Laboratory data

formula	thermal conductivity (measured) [W/(m K)]
Mo (highest-purity specimen, 300 K)	138
Pt (373 K)	72.4
MgF2 (polycrystal, hot-pressed, 329 K)	14.65
Al2O3 (refractory material, 273.2 K)	40
K2.5Bi8.5Se14 (total, undoped n-type, 298 K)	1.24
TlCo4Sb11Sn (filled skutterudite, lattice part, 298 K)	1.9
Ni (fcc)	90.9
Au (Fm-3m, fcc, 293 K)	296